[experimental] PbO (β, yellow, orthorhombic, 298.15 K): formation enthalpy = -215.33 kJ/mol
[experimental] B (amorphous, 298.15 K): formation enthalpy = 4 kJ/mol
[experimental] SrTiO3 (cubic, 298 K): formation enthalpy = -1670.7 kJ/mol
[experimental] NiI2(NH3)2: formation enthalpy = -350 kJ/mol
[experimental] SbO2: formation enthalpy = -475.2 kJ/mol
[experimental] Al2SiO5 (andalusite, 298 K): formation enthalpy = -2591.7 kJ/mol
[experimental] PbO2: formation enthalpy = -271 kJ/mol
[experimental] CaF2 (fluorite, 298 K): formation enthalpy = -1226 kJ/mol